Experiment gives Ti (polycrystal, commercially pure, as made by laser powder bed fusion) a Vickers hardness of 261 kgf/mm².